Experimental results

Task: give the experimental result for Fe35Ni34SnCr10B20 (amorphous, most probable field of distribution, for Fe, 77 K).
Answer: hyperfine field 188 kOe

Q: What hyperfine field has been measured for Fe3B7O13Br (trigonal boracite, site B, for Fe, 4.2 K)?
A: 110.8 kOe.